{"formula": "Cu1.2Mo6S8 (film, evaporated film, also contains free Mo)", "source": "experimental", "superconducting temperature [K]": 8.9}
{"formula": "Sr2RuO4 (first report, lower-purity sample)", "source": "experimental", "superconducting temperature [K]": 0.93}
{"formula": "La1.6Sr0.2Sm0.2CuO4 (tetragonal, resistive midpoint)", "source": "experimental", "superconducting temperature [K]": 23}
{"formula": "Nb3Sn (Pm-3n, A15, approximate, before irradiation)", "source": "experimental", "superconducting temperature [K]": 18}